Experimental results

## Rb (Im-3m, bcc, 293.15 K)
Experimental results
linear thermal expansion coefficient: 90 10⁻⁶/K

## Au (373 K)
Experimental results
linear thermal expansion coefficient: 14 10⁻⁶/K

## TiO2 (in the basal plane, 73 K)
Experimental results
linear thermal expansion coefficient: 2.9 10⁻⁶/K

## Hg (solid, along c, 153 K)
Experimental results
linear thermal expansion coefficient: 50 10⁻⁶/K

## SiO2 (along c, 293 K)
Experimental results
linear thermal expansion coefficient: 7.4 10⁻⁶/K

## Pd2Si
Experimental results
linear thermal expansion coefficient: 16 10⁻⁶/K

## SiO2 (amorphous, 273 to 293 K)
Experimental results
linear thermal expansion coefficient: 0.43 10⁻⁶/K

## As50S20Se30 (amorphous)
Experimental results
linear thermal expansion coefficient: 20 10⁻⁶/K

## LaSn3 (100 K)
Experimental results
linear thermal expansion coefficient: 11 10⁻⁶/K

## Gd2Zr2O7 (Fd-3m, pyrochlore, mean value, 293 to 1273 K)
Experimental results
linear thermal expansion coefficient: 12 10⁻⁶/K

## C (graphite, along c, 950 K)
Experimental results
linear thermal expansion coefficient: 29 10⁻⁶/K

## Ba (300 K)
Experimental results
linear thermal expansion coefficient: 21 10⁻⁶/K

## ZnSe (F-43m, 300 K)
Experimental results
linear thermal expansion coefficient: 7.1 10⁻⁶/K

## Ni3Al (Pm-3m, L1_2, smoothed values, 1000 K)
Experimental results
linear thermal expansion coefficient: 17 10⁻⁶/K

## Zr0.91Y0.18O2.09 (stabilised zirconia, 9 mol% Y2O3, 293 K)
Experimental results
linear thermal expansion coefficient: 8 10⁻⁶/K

## Al6Si2O13 (ceramic, mullite, 298 to 1723 K)
Experimental results
linear thermal expansion coefficient: 5.7 10⁻⁶/K

## Cd (P63/mmc, hcp, 273 to 373 K)
Experimental results
linear thermal expansion coefficient: 30 10⁻⁶/K

## SiO2 (amorphous, film, thermally grown oxide, guide value, 298 K)
Experimental results
linear thermal expansion coefficient: 0.5 10⁻⁶/K

## Zn (cph)
Experimental results
linear thermal expansion coefficient: 33 10⁻⁶/K

## GaSb (100 K)
Experimental results
linear thermal expansion coefficient: 3 10⁻⁶/K

## K2FeCl5(H2O) (along b, 298 K)
Experimental results
linear thermal expansion coefficient: 46 10⁻⁶/K

## Al2O3 (273 to 2273 K)
Experimental results
linear thermal expansion coefficient: 9.1 10⁻⁶/K

## Al0.9908Mo0.0092 (rapidly quenched foil, 3.2 wt% Mo, 573 K)
Experimental results
linear thermal expansion coefficient: 20 10⁻⁶/K

## SiC (ceramic, alpha, sintered, 298 to 873 K)
Experimental results
linear thermal expansion coefficient: 4.3 10⁻⁶/K

## LaAlO3 (pseudocubic)
Experimental results
linear thermal expansion coefficient: 10 10⁻⁶/K

## Nd2Zr2O7 (1073 K)
Experimental results
linear thermal expansion coefficient: 9.5 10⁻⁶/K

## Cr2N (approximate value, 477 to 700 K)
Experimental results
linear thermal expansion coefficient: 8.1 10⁻⁶/K

## PuC (298 K)
Experimental results
linear thermal expansion coefficient: 8.5 10⁻⁶/K

## Sb (273 to 373 K)
Experimental results
linear thermal expansion coefficient: 9.9 10⁻⁶/K

## Be12Nb (provisional smoothed values, 10% uncertainty, 600 K)
Experimental results
linear thermal expansion coefficient: 13 10⁻⁶/K

## Ge2S3 (amorphous, glass, below Tg, 300 to 500 K)
Experimental results
linear thermal expansion coefficient: 11 10⁻⁶/K

## Sb (mean from 0 °C, along c, 273.15 to 673.15 K)
Experimental results
linear thermal expansion coefficient: 20 10⁻⁶/K